Reported measurements

BaTiO3 (ceramic, poled ceramic, poling axis = 3) | experimental | elastic constant C66 42.4 GPa
SiO2 (quartz, rotated AT-cut plate axes, not standard crystal axes) | experimental | elastic constant C66 28.988 GPa
Ti (hexagonal, 298 K) | experimental | elastic constant C66 35.2 GPa
CaMoO4 (I41/a, powellite, 298 K) | experimental | elastic constant C66 45.8 GPa
Fe2SiO4 (fayalite, 500 K) | experimental | elastic constant C66 53.58 GPa
C (P63/mmc, graphite, derived from (c11-c12)/2) | experimental | elastic constant C66 440 GPa
Zn | experimental | elastic constant C66 63 GPa
Cd | experimental | elastic constant C66 36.5 GPa
(Pb0.94Sr0.06)(Ti0.47Zr0.53)O3 (ceramic, poled ceramic, constant field) | experimental | elastic constant C66 30.6 GPa
SiO2 (α-cristobalite) | experimental | elastic constant C66 26 GPa
Fe2SiO4 (400 K) | experimental | elastic constant C66 55.3 GPa
TiO2 (P42/mnm, rutile, 373 K) | experimental | elastic constant C66 188.2 GPa
PbMoO4 (wulfenite, 298 K) | experimental | elastic constant C66 35.4 GPa
Mg1.84Fe0.16SiO4 (olivine, 298 K) | experimental | elastic constant C66 79.7 GPa
CaSO4 (anhydrite) | experimental | elastic constant C66 9.26 GPa
SiO2 (α-quartz, constant electric field, 298 K) | experimental | elastic constant C66 40 GPa
PbMoO4 (I41/a, wulfenite, 298 K) | experimental | elastic constant C66 35.4 GPa
Ba2NaNb5O15 | experimental | elastic constant C66 76 GPa